Task: give the experimental result for NaTaO3 (P4/mbm, powder, tetragonal perovskite, sol-gel, 50 nm crystallites).
Answer: unit cell a = 5.508 Å, c = 3.882 Å

Q: What unit cell has been measured for TlBa2CaCu2O7 (tetragonal Tl-1212)?
A: a = 3.85 Å, c = 12.74 Å.